(Tl0.5Pb0.5)Sr2CuO5 (P4/mmm, powder, tetragonal 1201) by measurement -> unit cell a = 3.74 Å, c = 9.01 Å
GdVO4 (I41/amd, zircon type) by measurement -> unit cell a = 7.21 Å, c = 6.35 Å
Ir4Ge5 (chimney-ladder, tP36) by measurement -> unit cell a = 5.62 Å, c = 18.31 Å
BaZnF4 by measurement -> unit cell a = 5.84 Å, b = 14.56 Å, c = 4.21 Å